NdNi4B | measured | magnetic order ferromagnetic
YBa2Cu3O6 (Cu(2) plane sites) | measured | magnetic order antiferromagnetic
ErBa2Cu3O7 (rare-earth moment ordering, oxygen content near 7) | measured | magnetic order antiferromagnetic
Sr2CrMoO6 (B-site ordered perovskite) | measured | magnetic order ferrimagnetic
La2NiMnO6 (double perovskite) | measured | magnetic order ferromagnetic
CaMn2O4 (orthorhombic) | measured | magnetic order antiferromagnetic
BaFeF5 (weak ferromagnetic component) | measured | magnetic order antiferromagnetic
BaMnO3 (hexagonal perovskite) | measured | magnetic order antiferromagnetic
MnO (f.c.c.) | measured | magnetic order antiferromagnetic
Ni(OH)2 (bulk) | measured | magnetic order antiferromagnetic
FePt | measured | magnetic order ferromagnetic
CeNi0.5Pt0.5 | measured | magnetic order ferromagnetic
MnAu2 (metamagnetic, ferromagnetic in strong field) | measured | magnetic order antiferromagnetic
YVO3 (orthorhombic perovskite) | measured | magnetic order antiferromagnetic
GdMn2 | measured | magnetic order antiferromagnetic
Gd69Co31 (amorphous, metallic glass) | measured | magnetic order ferromagnetic
HoCo2B2 (I4/mmm, ThCr2Si2 type) | measured | magnetic order antiferromagnetic
FeRh (ordered stoichiometric alloy, low temperature) | measured | magnetic order antiferromagnetic
Nd2NaOsO6 (P21/c, monoclinic double perovskite) | measured | magnetic order antiferromagnetic
Mn3Sn2 | measured | magnetic order ferromagnetic
Er0.8La0.2 (polycrystal) | measured | magnetic order ferromagnetic
BiFeO3 (R3c, rhombohedrally distorted perovskite, G-type with long-range cycloidal spin arrangement) | measured | magnetic order antiferromagnetic
Cr0.5Co0.5Ge4 (powder, pseudo-tetragonal, beta-NiHg4-related, weak itinerant ferromagnet) | measured | magnetic order ferromagnetic
Fe0.9Mn0.1 (polycrystal, bcc, as-made melt-spun ribbon, nanocrystalline) | measured | magnetic order ferromagnetic